Nb3As is a metal, with no band gap.

Tetrapotassium hexaniobate (K4Nb6O17) (E_g = 3.3 eV) is a wide-gap material.